Experimental results

Measurements on NaBr (Fm-3m, rock-salt, 293 K) yield an elastic constant C11 of 38.7 GPa.
By experiment, one obtains for NiZr2 (tetragonal, 293 K) an elastic constant C11 of 154.77 GPa.
By experiment, one obtains for CdGeAs2 (I-42d, chalcopyrite, 290 K) an elastic constant C11 of 94.5 GPa.
Measurements on HgS (α (cinnabar), constant electric field) yield an elastic constant C11 of 35.36 GPa.
By experiment, one obtains for InSb (293 K) an elastic constant C11 of 67.2 GPa.
Measurements on ZrSiO4 (I41/amd, zircon, set iii of three) yield an elastic constant C11 of 423.7 GPa.
Measurements on Al (300 K) yield an elastic constant C11 of 109 GPa.
Measurements on Au (cubic, 298 K) yield an elastic constant C11 of 186 GPa.